In the laboratory, SiC (P63mc, 6H, 300 K) shows a hole mobility of 90 cm²/(V s). In the laboratory, SnTe (5e+19 carriers per cm³, p-type ingot, 0.13 vol% excess Sn inclusions, Hall, 300 K) shows a hole mobility of 850 cm²/(V s). In the laboratory, C (Fd-3m, diamond, purest material, drift, 300 K) shows a hole mobility of 1600 cm²/(V s). In the laboratory, Ge (pure p-type, from power-law fit to data, Hall, 300 K) shows a hole mobility of 2060 cm²/(V s). In the laboratory, PbTe (300 K) shows a hole mobility of 1000 cm²/(V s). In the laboratory, Si (low doping, 300 K) shows a hole mobility of 480 cm²/(V s). In the laboratory, Sn (gray tin, 293 K) shows a hole mobility of 1000 cm²/(V s). In the laboratory, C (lightly doped, 300 K) shows a hole mobility of 1600 cm²/(V s). According to lab measurements, Ge (drift, 300 K) has a hole mobility of 1900 cm²/(V s). In the laboratory, Al0.55Ga0.45Sb (p-type, 1e17 to 1e18 cm-3, 300 K) shows a hole mobility of 264 cm²/(V s). In the laboratory, ZnTe (film, 1.1e+20 carriers per cm³, p-type, N-doped epitaxial film, 77 K) shows a hole mobility of 22.1 cm²/(V s). In the laboratory, Ge0.84Mn0.1Sb0.06Te (9.1e+20 carriers per cm³, p-type, nominal composition, 298 K) shows a hole mobility of 8.43 cm²/(V s). In the laboratory, Sn (Fd-3m, grey tin, diamond, Hall, 270 K) shows a hole mobility of 3000 cm²/(V s). According to lab measurements, Cu2GeS3 (3e+17 carriers per cm³, 298 K) has a hole mobility of 360 cm²/(V s). According to lab measurements, CdS (highest experimental value, Hall, 300 K) has a hole mobility of 15 cm²/(V s). According to lab measurements, GaAs (film, 7.2e+17 carriers per cm³, p-type, Si- or Ge-doped, LPE layer, Hall) has a hole mobility of 240 cm²/(V s). According to lab measurements, Si (amorphous) has a hole mobility of 0.02 cm²/(V s). In the laboratory, SnS (5e+18 carriers per cm³, along c, 300 K) shows a hole mobility of 15 cm²/(V s). According to lab measurements, ZnSiAs2 (I-42d, 2e+18 carriers per cm³, chalcopyrite, p-type, 0.1% Al doped, 298 K) has a hole mobility of 100 cm²/(V s). According to lab measurements, SiC (F-43m, film, 2.8e+17 carriers per cm³, 3C, p-type, TMA-doped, Si substrate removed, Hall) has a hole mobility of 29.4 cm²/(V s). According to lab measurements, GaP (F-43m, 77 K) has a hole mobility of 420 cm²/(V s). According to lab measurements, ZnO (film, 1e+18 carriers per cm³, p-type, As-doped, approximate value, Hall, 298 K) has a hole mobility of 35 cm²/(V s). According to lab measurements, Se97.3Te2.7 (amorphous, trap-limited drift mobility, drift) has a hole mobility of 0.01 cm²/(V s). In the laboratory, GaAs (typical value, low doping, 300 K) shows a hole mobility of 400 cm²/(V s).